Experimental results

| compound | electron mobility [cm²/(V s)], lab-measured |
|---|---|
| InSb (n-type, compensated, ND-NA = 9.8e13 cm-3, 30 K) | 330000 |
| AgPb100InTe102 (3.1e+18 carriers per cm³, n-type, Hall, 298 K) | 531 |
| Zn0.98Al0.02O (ceramic, 9.2e+19 carriers per cm³, wurtzite, nominal composition, c-axis textured ceramic, in the basal plane, Hall, 298 K) | 88.4 |
| Si (bulk, 300 K) | 1350 |
| GaN (P63mc, 1e+19 carriers per cm³, wurtzite, 300 K) | 180 |
| GaP0.9As0.1 (4e+17 carriers per cm³, 300 K) | 100 |
| Si (high purity, lattice-scattering limited, 300 K) | 1350 |
| GaN (α, relatively pure samples, Hall, 300 K) | 1245 |
| InP (semi-insulating, lightly Fe-doped, annealed 60 h at 900 C in P, Hall) | 3830 |
| GaAs (maximum (intrinsic or purest) value, 300 K) | 8500 |
| PbS (cubic) | 640 |
| InSb (n-type, strongly compensated, ND-NA = 1.4e13 cm-3, 30 K) | 160000 |
| GaN (film, n-type, vertical transport through film, approximate) | 950 |
| GaAs (n-type, donor density 1e16 cm-3) | 6500 |
| ZnO (film, 4.4e+20 carriers per cm³, Al-doped, sputtered on glass at 340 C) | 49.5 |
| Hg0.8Cd0.2Te (F-43m, zincblende, 77 K) | 250000 |
| GaAs (film, 9.4e+14 carriers per cm³, n-type, unintentionally doped, (111) epitaxial 30 um film on flux spinel, contaminated by substrate impurities, Hall) | 740 |
| BP (F-43m, zincblende, 300 K) | 40 |
| Ge (highest experimental value, Hall, 77 K) | 40000 |
| PbSe (Fm-3m, cubic, 77 K) | 15500 |
| In0.23Ga0.77N (film, 1e+18 carriers per cm³, grown on ZnO at 800 C) | 100 |
| Al0.3Ga0.7As (film, 3.8e+15 carriers per cm³, n-type, OMVPE epitaxial layer, Hall, 300 K) | 2400 |
| BaTiO3 (approximate, La-doped, 298 K) | 0.5 |
| InSb (film, 1e+15 carriers per cm³, n-type, unintentionally doped, epitaxial on GaAs, Hall, 77 K) | 90000 |
| Cu3AsS4 (8e+19 carriers per cm³, n-type, 298 K) | 0.008 |
| Si (Fd-3m, diamond structure, guide value for pure material, 298 K) | 1450 |
| InP (F-43m, film, zincblende, epitaxial, 77 K) | 18000 |
| CdO (Fm-3m, film, rocksalt, n-type, high electron concentration, 298 K) | 130 |
| ZnO (1e+17 carriers per cm³, n-type, undoped, as-grown from gas phase, 298 K) | 205 |
| Si (1e+16 carriers per cm³, n-type, donor doping 1e16 cm-3, 300 K) | 1200 |
| SiC (P63mc, film, 1e+16 carriers per cm³, 4H, n-type homoepitaxial layer, Hall, 298 K) | 724 |
| MnO (conduction in Mn 4s band, 1273 K) | 10 |